Laboratory data

formula & method & heat capacity [J/(mol K)] \\
\hline
SiC (beta, 298 K) & experiment & 27 \\
C (Fd-3m, diamond, 298 K) & experiment & 6.2 \\
B (crystallised boron, 299.8 K) & experiment & 11 \\
Zn (hcp, 273 K) & experiment & 25 \\
Ca4Si3O10(H2O)1.5 (298 K) & experiment & 354 \\
Ru & experiment & 23 \\
FePO4(H2O)2 & experiment & 181 \\
Au (273 K) & experiment & 25 \\
Cr3C2 (298 K) & experiment & 98 \\
LaCl3(H2O)7 & experiment & 431 \\
FeS2 (Pa-3, pyrite, 298 K) & experiment & 62 \\
In & experiment & 28 \\
Th (Fm-3m, fcc, 298 K) & experiment & 26 \\
SrSO4 (298 K) & experiment & 108 \\
MgSiO3 (R-3, ilmenite, 300 K) & experiment & 78 \\
InSb (F-43m, zincblende, 273 K) & experiment & 49 \\